Measured properties

Task: give the experimental result for NaIO4 (I41/a, scheelite type, corrected for libration, for I-O).
Answer: bond length 1.775 Å

Q: What bond length has been measured for YbB6 (Pm-3m, CaB6 type, between B6 octahedra, for B-B)?
A: 1.669 Å.

Task: give the experimental result for Ru (P63/mmc, hcp, mean over the twelve nearest neighbours, for Ru-Ru).
Answer: bond length 2.67 Å

Q: What bond length has been measured for (NH4)2Ru(NO)(OH)Cl4 (within nitrosyl ligand, for N-O)?
A: 1.13 Å.

Task: give the experimental result for GaSn2V2 (Cmce, for V-Sn).
Answer: bond length 2.725 Å

Task: give the experimental result for Y3Al5O12 (Ia-3d, mean over 8 neighbours, for Y-O).
Answer: bond length 2.367 Å

Q: What bond length has been measured for CrP (Pnma, MnP type, for Cr-P)?
A: 2.38 Å.

Task: give the experimental result for Li (bcc, for Li-Li).
Answer: bond length 3.02 Å

Task: give the experimental result for Ga (Cmcm, metastable orthorhombic (Cmcm), within zigzag chain, for Ga-Ga).
Answer: bond length 2.68 Å

Task: give the experimental result for Cu(NH3)6I2 (tetragonal, four short bonds of elongated octahedron, for Cu-N).
Answer: bond length 2.1 Å

Q: What bond length has been measured for BaSO4 (barite, mean over SO4 tetrahedron, for S-O)?
A: 1.478 Å.

Q: What bond length has been measured for Gd10Cl17C4 (for C-C)?
A: 1.47 Å.

Q: What bond length has been measured for KSc(MoO4)2 (P-3m1, for Mo-O)?
A: 1.75 Å.

Q: What bond length has been measured for LiHSeO4 (Se-OH, O is H donor and metal-coordinated, for Se-O)?
A: 1.71 Å.

Q: What bond length has been measured for GdSrAlO4 (apical oxygen, longer than octahedron average, for Al-O, along c)?
A: 1.95 Å.

Task: give the experimental result for Tl2Te3 (Cc, monoclinic, for Te-Te).
Answer: bond length 2.93 Å

Task: give the experimental result for Sr (P63/mmc, β, hcp, for Sr-Sr).
Answer: bond length 4.32 Å

Task: give the experimental result for Ba (Im-3m, A2 (bcc), for Ba-Ba, 298 K).
Answer: bond length 4.341 Å

Q: What bond length has been measured for NH4LiSO4 (phase II, Li-O(2), uncorrected for thermal motion, for Li-O, 298 K)?
A: 1.889 Å.

Task: give the experimental result for CuCl2 (monoclinic, in-plane bonds of CuCl4 chains, for Cu-Cl).
Answer: bond length 2.3 Å

Task: give the experimental result for K2NH(SO3)2 (C2/c, mean, corrected for libration, for S-O).
Answer: bond length 1.453 Å

Q: What bond length has been measured for CdSnO3 (perovskite, shortest Cd-O distance, to O(4c), for Cd-O)?
A: 2.21 Å.

Task: give the experimental result for LiAlSi2O6 (spodumene, mean over octahedral M1 site, for Al-O).
Answer: bond length 1.921 Å

Q: What bond length has been measured for CuGeO3 (Pmma, four short bonds of elongated octahedron, for Cu-O)?
A: 1.94 Å.

Task: give the experimental result for PtF6 (intramolecular bond in molecular crystal, for Pt-F).
Answer: bond length 1.849 Å

Task: give the experimental result for YBa2Cu3O7 (approximate, in ab-plane, oxygen content 7-δ, for Cu-O, in the basal plane).
Answer: bond length 1.96 Å

Task: give the experimental result for Lu3Fe5O12 (Ia-3d, garnet, tetrahedral site, for Fe-O).
Answer: bond length 1.867 Å

Task: give the experimental result for V (for V-V).
Answer: bond length 2.62 Å

Q: What bond length has been measured for CaWO4 (I41/a, scheelite, for W-O)?
A: 1.788 Å.

Q: What bond length has been measured for AlCl3 (C2/m, for Al-Cl)?
A: 2.2953 Å.

Task: give the experimental result for Ne (Fm-3m, fcc, extrapolated to 0 K, for Ne-Ne).
Answer: bond length 3.13 Å

Q: What bond length has been measured for Co(NO)2(S3N) (P21/c, for S-S)?
A: 2 Å.